Laboratory data

According to lab measurements, PbO (red, tetragonal, 293 K) has a density of 9.28 g/cm³. According to lab measurements, Er2SnTe4 has a density of 6.82 g/cm³. In the laboratory, NH4ClO4 (II (orthorhombic), 298 K) shows a density of 1.95 g/cm³. According to lab measurements, KCa4Si8O20F(H2O)8 (apophyllite, from specific gravity) has a density of 2.4 g/cm³. In the laboratory, Er2S3 shows a density of 6.05 g/cm³. According to lab measurements, Nb2N (β, hexagonal, L'3 type, directly measured density) has a density of 8.33 g/cm³. In the laboratory, KCu(CN)2 shows a density of 2.38 g/cm³. In the laboratory, Ag5SbS4 (Cmc21, stephanite, calculated from X-ray cell) shows a density of 6.28 g/cm³. According to lab measurements, Sn4Cl2Te7 has a density of 6.15 g/cm³. According to lab measurements, MnO (manganosite) has a density of 5.36 g/cm³. In the laboratory, Na2SO4 (Fddd, thenardite, specific gravity) shows a density of 2.7 g/cm³. In the laboratory, Te shows a density of 6.2 g/cm³. In the laboratory, NaCN (cubic, 293 K) shows a density of 1.596 g/cm³. In the laboratory, As2O3 (P21/c, claudetite, X-ray density) shows a density of 4.23 g/cm³. According to lab measurements, La (293 K) has a density of 6.2 g/cm³. According to lab measurements, Mg(AsO3OH)(H2O)7 (C2/c, rösslerite, measured specific gravity, synthetic) has a density of 1.943 g/cm³.